- GaAsO4 (tetragonal, high-pressure form, synthesised at 9 GPa and about 900 C): unit cell (experimental) a = 4.367 Å, c = 5.64 Å
- Sn (β (white tin), body-centred tetragonal): unit cell (experimental) a = 5.831 Å, c = 3.181 Å
- Cs4U(NCS)8(H2O)2: unit cell (experimental) a = 13.15 Å, b = 13.2 Å, c = 15.75 Å
- CuCd3PS6 (monoclinic): unit cell (experimental) a = 12.29 Å, b = 7.035 Å, c = 12.28 Å
- Cu8GeS6 (β, cubic): unit cell (experimental) a = 9.9 Å
- TlH2PO4 (I (paraelectric, monoclinic), 298 K): unit cell (experimental) a = 14.34 Å, b = 4.51 Å, c = 6.52 Å
- Ta2N (P63/mmc, W2C type, homogeneity range TaN0.36-TaN0.5): unit cell (experimental) a = 3.042 Å, c = 4.923 Å
- GdP (Fm-3m, NaCl type): unit cell (experimental) a = 5.723 Å
- Rb (Im-3m, bcc, 292 K): unit cell (experimental) a = 5.709 Å
- Y2(SO4)3 (R-3, powder, β, rhombohedral): unit cell (experimental) a = 9.19 Å, c = 22.87 Å
- TiB2 (hexagonal, given as Burgers vector equal to a): unit cell (experimental) a = 3.03 Å
- Li5TiN3 (cubic): unit cell (experimental) a = 9.72 Å
- Pb5(AsO4)3F (P63/m, powder, apatite): unit cell (experimental) a = 10.07 Å, c = 7.42 Å
- K2SrFe(NO2)6: unit cell (experimental) a = 10.3 Å
- Nb6Sn5 (β-Ti6Sn5 type, orthorhombic): unit cell (experimental) b = 9.204 Å
- Eu (Im-3m, bcc, 293 K): unit cell (experimental) a = 4.578 Å
- Ni3N (hexagonal, h.c.p. Ni with interstitial N): unit cell (experimental) a = 2.67 Å, c = 4.307 Å
- DyOOH (P-421m, tetragonal): unit cell (experimental) a = 5.573 Å, c = 5.446 Å
- Hg3TeI4 (cubic): unit cell (experimental) a = 6.244 Å
- Pt5InAs (tetragonal): unit cell (experimental) a = 3.997 Å, c = 7.055 Å
- Ge (P43212, γ, tP12, metastable, decompressed from high pressure): unit cell (experimental) a = 5.93 Å, c = 6.98 Å
- Al2Cu (θ′ (tetragonal, metastable)): unit cell (experimental) c = 5.8 Å
- Bi2Sr2Ca2Cu3O10 (film, Bi-2223): unit cell (experimental) c = 37.17 Å
- Pb2O(SO4) (lanarkite): unit cell (experimental) a = 13.769 Å, b = 5.698 Å, c = 7.079 Å